| compound | unit cell, experimental |
|---|---|
| Mo2C (hexagonal) | a = 3.007 Å, c = 4.729 Å |
| CsAl(SO4)2(H2O)12 (Pa-3, β-alum) | a = 12.357 Å |
| CdCr2O4 (Fd-3m, spinel) | a = 8.596 Å |
| NbFeB (P-62m, ZrNiAl type (ordered Fe2P)) | a = 6.015 Å, c = 3.222 Å |
| Eu2(MoO4)3 | a = 10.411 Å, b = 10.444 Å, c = 10.727 Å |
| Sr | a = 6.08 Å |
| VS (hexagonal) | a = 3.34 Å, c = 5.79 Å |
| UO2 (ceramic, O/M 2.00, after reaction with Cs at 1100 C, 298 K) | a = 5.47 Å |
| Zn3In2S6 (hexagonal) | a = 3.87 Å |
| LiNbO3 (R3c, powder, LiNbO3 type, annealed at 800 C, 206 nm grains) | a = 5.152 Å, c = 13.834 Å |
| Ca3Cu2O4Br2 (I4/mmm, powder) | a = 3.865 Å, c = 23.62 Å |
| LaErO3 (orthorhombic, Pnma setting) | a = 6.043 Å, b = 8.417 Å, c = 5.829 Å |
| Mo (Im-3m, bcc, 298 K) | a = 3.1 Å |
| AlH(SeO3)2(H2O)2 | a = 7.385 Å, b = 6.489 Å, c = 7.396 Å |
| CaSO4(H2O)2 (gypsum) | a = 6.29 Å, b = 15.18 Å, c = 5.68 Å |
| MoN (P-6m2, WC type) | a = 2.86 Å, c = 2.804 Å |
| Ba2Ge2Te5 (orthorhombic) | a = 13.397 Å, b = 9.177 Å, c = 9.95 Å |
| Cu2FeSnS4 (tI16 sphalerite superstructure) | a = 5.47 Å, c = 10.75 Å |
| NbC0.77 (fcc) | a = 4.428 Å |
| Ca2B6O11(H2O)7 (meyerhofferite) | a = 6.6 Å, b = 8.33 Å, c = 6.48 Å |
| FePO4 (powder, orthorhombic Cmcm, high-pressure phase, shock recovered to ambient) | a = 5.227 Å, b = 7.77 Å, c = 6.322 Å |
| Mg1.6Fe0.8Sn0.6O4 (Fd-3m, spinel, quenched from 900 C) | a = 8.528 Å |
| W3Mn78Si19 (R-3, R-phase, approximate composition, hexagonal axes) | a = 10.86 Å, c = 19.22 Å |
| Nb3Ir (Pm-3n, A15) | a = 5.134 Å |